Measurements on RhBe6.6 (hexagonal) yield a unit cell of a = 4.191 Å, c = 10.886 Å. Measurements on DyB66 (Fm-3c, YB66 type, single-phase sample) yield a unit cell of a = 23.441 Å. By experiment, one obtains for YBa2Cu3O7 (film, approximate, as-sputtered c-axis film, oxygen deficient (7-δ, δ unknown), longer than bulk) a unit cell of c = 11.7 Å. By experiment, one obtains for BaCeO3 (perovskite, distorted perovskite, multiple cell) a unit cell of a = 8.77 Å, b = 8.77 Å, c = 8.77 Å. Measurements on MgO (rock salt) yield a unit cell of a = 4.211 Å. By experiment, one obtains for Cd4GeSe6 (monoclinic) a unit cell of b = 7.407 Å. Measurements on BAs (F-43m, zincblende) yield a unit cell of a = 4.778 Å. Measurements on Eu4As2O (I4/mmm) yield a unit cell of a = 4.792 Å, c = 16.193 Å. By experiment, one obtains for CaMg(CO3)2 (R-3, dolomite) a unit cell of c = 15.984 Å. Measurements on Gd3Co11B4 (P6/mmm, Ce3Co11B4 type, 298 K) yield a unit cell of a = 5.079 Å. Measurements on NaAlSiO4 (high carnegieite (cubic), 1023 K) yield a unit cell of a = 7.325 Å. By experiment, one obtains for HgBa2CaCu2O6 (tetragonal, 1212) a unit cell of a = 3.86 Å, c = 12.6 Å. By experiment, one obtains for Cs2NH4AlF6 (Fm-3m, cubic elpasolite) a unit cell of a = 9.056 Å. By experiment, one obtains for CeB5O8(OH)NO3(H2O)3 a unit cell of a = 6.465 Å, b = 15.571 Å, c = 10.656 Å. By experiment, one obtains for TbCuSn (P63/mmc, CaIn2 type) a unit cell of a = 4.509 Å, c = 7.291 Å. Measurements on Nb2C (γ, hcp) yield a unit cell of c = 4.974 Å. By experiment, one obtains for KAl2(H2P3O10)(P4O12) a unit cell of a = 11.864 Å, b = 8.332 Å, c = 17.317 Å. Measurements on ZrO2 (tetragonal, face-centred (fluorite-type) cell) yield a unit cell of a = 5.094 Å, c = 5.177 Å. Measurements on K0.73Li0.27TaO3 (P4/mbm) yield a unit cell of a = 12.595 Å, c = 3.936 Å. Measurements on CeGeO4 (I41/a, scheelite type) yield a unit cell of a = 5.05 Å, c = 11.17 Å. Measurements on CeSi2 (I41/amd, ThSi2 type) yield a unit cell of c = 13.84 Å. By experiment, one obtains for Mn3O4 (I41/amd, hausmannite, non-primitive cell with Z = 8) a unit cell of a = 8.136 Å, c = 9.442 Å. Measurements on AlCs6Sb3 yield a unit cell of a = 10.845 Å, b = 6.507 Å, c = 12.707 Å. Measurements on AgPbAsS3 (marrite, monoclinic) yield a unit cell of c = 5.985 Å. By experiment, one obtains for Pb2Sb2S5 (monoclinic) a unit cell of c = 20.78 Å. By experiment, one obtains for MnO2 (λ) a unit cell of a = 8.029 Å. By experiment, one obtains for SeO2 (P42/mbc, C47 type) a unit cell of a = 8.37 Å, c = 5.061 Å. By experiment, one obtains for GaPO4 (cubic, 1473 K) a unit cell of a = 7.16 Å. By experiment, one obtains for Na2MnP2O7 (triclinic) a unit cell of a = 5.316 Å, b = 6.58 Å, c = 9.409 Å. By experiment, one obtains for Cs4PdAu2Cl12 (cubic) a unit cell of a = 20.91 Å. By experiment, one obtains for KClO3 (orthorhombic high-temperature, 553 K) a unit cell of a = 4.74 Å, b = 5.64 Å, c = 13.8 Å. Measurements on EuS (Fm-3m, rock salt) yield a unit cell of a = 5.969 Å.